Reported measurements

Measurements on CuCr2S4 (Fd-3m, spinel) yield a Curie temperature of 380 K.
By experiment, one obtains for GaV4S8 (R3m, lacunar spinel, low-temperature polar R3m, ferromagnetic-like transition, cycloidal state in zero field near it) a Curie temperature of 13 K.
Measurements on La0.8Ca0.2Mn0.99Fe0.01O3 yield a Curie temperature of 205 K.
By experiment, one obtains for Ni2MnGa0.90Fe0.10 a Curie temperature of 390 K.
Measurements on GdCo2 yield a Curie temperature of 404 K.
By experiment, one obtains for Fe76B24 (amorphous) a Curie temperature of 723 K.
Measurements on NdFe4.29Co5.71SiC0.5 (I41/amd, polycrystal, BaCd11 type) yield a Curie temperature of 718 K.
Measurements on MgFe2O4 yield a Curie temperature of 643 K.
By experiment, one obtains for Eu2Ba6Al8Si36 (type-I clathrate) a Curie temperature of 32 K.
Measurements on MnNi3 (atomically disordered) yield a Curie temperature of 132 K.
Measurements on Y2PrFe5O12 yield a Curie temperature of 553 K.
Measurements on Ni2MnSb yield a Curie temperature of 360 K.